| formula | density [g/cm³], experimental |
|---|---|
| LiAlSiO4 (R-3, eucryptite) | 2.657 |
| Co(NH3)2Cl2 (α) | 2.097 |